Measured properties

- DyH2 (Fm-3m, β (fluorite), 300 K): unit cell (lab-measured) a = 5.206 Å
- W2C (hexagonal close-packed): unit cell (lab-measured) a = 2.98 Å, c = 4.71 Å
- Ti4O7 (γ, triclinic cell, 298 K): unit cell (lab-measured) c = 12.478 Å
- PrCr3S6 (orthorhombic): unit cell (lab-measured) a = 13.05 Å, b = 11.2 Å, c = 10.65 Å